formula, source, refractive index
Na2SO4(H2O)10 (mirabilite), measured, 1.4
"Sb2S3 (at 800 nm, crystalline state)", measured, 3.6
"Ca2Al2VSi3O12(OH) (at 589 nm, mukhinite)", measured, 1.7
"CaMg(B3O4(OH)3)2(H2O)3 (P2/c, at 589 nm, hydroboracite, middle principal value)", measured, 1.5
"BaTiO3 (at 589 nm, least principal value)", measured, 2.4
"KAlSi3O8 (at 589 nm, adularia, natural, Or90.5Ab8.3An1.2, middle principal value)", measured, 1.5
"Na2Cu(CO3)2(H2O)3 (P21/c, at 589 nm, chalconatronite, middle principal value)", measured, 1.5
"As2S3 (amorphous, glass)", measured, 2.4
"CoSO4(H2O)7 (at 589 nm, middle principal value)", measured, 1.5
LiF (approximate), measured, 1.4
"BaHPO4 (orthorhombic, single value listed for biaxial crystal)", measured, 1.6
"Ce2(MoO4)3 (at 570 nm, tetragonal, along c)", measured, 2
"NaBePO4 (P21/c, at 589 nm, beryllonite, greatest principal value)", measured, 1.6
"HIO3 (at 1064 nm, α, middle principal value)", measured, 1.9
"NaAlSi3O8 (at 589 nm, albite, mean refractive index)", measured, 1.5
"BaSO4 (Pnma, at 643 nm, baryte, least principal value, 292 K)", measured, 1.6
"LiTaO3 (point group 3m, along c, 303 K)", measured, 2.2
"Be(OH)2 (behoite (β), mean or single listed index)", measured, 1.5
Al2O3 (mean index), measured, 1.8
"FeAl2(PO4)2(OH)2(H2O)6 (at 589 nm, vauxite, single value for biaxial crystal)", measured, 1.6
Al (at 729 nm), measured, 2.1
"NaNO2 (at 588.9 nm, along a)", measured, 1.3
CdTe (approximate), measured, 2.6
"TiO2 (P42/mnm, at 589 nm, rutile)", measured, 2.7
"H3BO3 (P-1, at 589 nm, sassolite, middle principal value)", measured, 1.5
GaSb (near band-gap wavelength), measured, 3.8
"ZnS (at 5000 nm, Cleartran grade)", measured, 2.2
"Ge (amorphous, film, at 2000 nm, electron beam evaporated, substrate below 300 C)", measured, 4.4
Be2SiO4 (at 589.3 nm), measured, 1.7
"Y2Ge2O7 (at 589 nm, least principal value)", measured, 1.8
"KTa0.65Nb0.35O3 (cubic perovskite, paraelectric phase)", measured, 2.3
"Rb2In(OH)5(H2O) (at 589 nm, greatest principal value)", measured, 1.6